Experimental results

NiO (film, cubic, sol-gel film annealed at 500 C, optical absorption, 298 K) by measurement -> optical gap 3.69 eV
CdS (film, direct, chemical bath [S]/[Cd] = 3, Tauc plot) by measurement -> optical gap 2.42 eV
C (amorphous, film, diamond-like amorphous carbon, DLC film deposited with YAG laser) by measurement -> optical gap 0.98 eV
In2O3 (film, cubic, undoped, direct allowed, degenerate n-type, optical absorption) by measurement -> optical gap 3.61 eV
SiC (P63mc, 6H, excitonic gap, free exciton energy, 0 K) by measurement -> optical gap 3.02 eV
Zn3In2S6 (hexagonal, 300 K) by measurement -> optical gap 2.77 eV
CdGa2S4 (I-4, defect chalcopyrite, direct, optical absorption) by measurement -> optical gap 3.25 eV
Cu2O by measurement -> optical gap 2.1 eV